Laboratory data

KFe4(OH)4(AsO4)3(H2O)8 (pharmacosiderite) | measured | Néel temperature 6 K
Cr2Al | measured | Néel temperature 663 K
USb2 (P4/nmm, Cu2Sb type, heat capacity maximum) | measured | Néel temperature 202 K
HgCr2S4 (Fd-3m, transition from ferromagnetic to antiferromagnetic) | measured | Néel temperature 25 K